Reported measurements

formula, source, bond length [Å]
"Sc2O3 (cubic, for Sc-O)", measured, 2.1
"Y3Fe5O12 (Ia-3d, garnet, tetrahedral d-site Fe, for Fe-O)", measured, 1.9
Ir (for Ir-Ir), measured, 2.7
"TlBiTe2 (rhombohedral, for Bi-Te)", measured, 3.2
CaTe (for Ca-Te), measured, 3.2
"Ir (fcc, for Ir-Ir)", measured, 2.7
"NaI (NaCl type, for Na-I)", measured, 3.2
ThCl4 (for Th-Cl), measured, 2.7
"Fe (Im-3m, α, bcc, for Fe-Fe, 1180 K)", measured, 2.5
"CrUO4 (Pbcn, shortest U-O bonds, for U-O)", measured, 2.1
"Cs11O3Rb7 (P212121, mean, Cs coordinated by three O, for Cs-O)", measured, 3
"Ag (Fm-3m, A1 (cubic closest-packed), for Ag-Ag)", measured, 2.9
"AuCl (zigzag chain structure, for Au-Cl)", measured, 2.4
"FeSe2 (orthorhombic, for Se-Se)", measured, 2.5
"Co0.77Gd0.23 (amorphous, film, sputtered; same peak positions assigned across Co-Gd compositions 77-23 and 68-32, for Co-Gd)", measured, 3
SbISe (for Sb-I), measured, 3.1
"Cs2UO4 (uranyl bond, for U-O)", measured, 1.9
"Au3LiNa2 (P63/mmc, ordered MgZn2 type, for Na-Na)", measured, 3.1
"PdTl2Se2 (Pbam, orthorhombic, for Pd-Tl)", measured, 2.9
GaP (for Ga-P), measured, 2.4
"NdCo2Si2 (I4/mmm, ThCr2Si2 type, for Co-Si)", measured, 2.3
Cr(NH3)6CuBr5 (for Cr-N), measured, 2.1
"ZnF2(Pb5(CrO4)3SiO4)2 (P-1, hemihedrite, Cr(1)-O(4), for Cr-O)", measured, 1.6
"Pr2O3 (La2O3 type, mean M-O distance, for Pr-O)", measured, 2.5
"C60 (fcc, bond in pentagons, for C-C)", measured, 1.5
"EuErCuTe3 (Cmcm, KZrCuS3 type, Er-Te1, shortest, for Er-Te)", measured, 3
"IrSb3 (Im-3, skutterudite, shorter edge of rectangular anion ring, for Sb-Sb, 298 K)", measured, 2.9
"NiSO3(H2O)6 (R3, hexagonal, to water molecule II, for Ni-O)", measured, 2.1
"AlP (F-43m, zincblende, for Al-P)", measured, 2.4
Pd (for Pd-Pd), measured, 2.7
"VOSO4 (β (orthorhombic), one short bond of distorted octahedron, for V-O)", measured, 1.6
"Ne (Fm-3m, fcc, for Ne-Ne)", measured, 3.2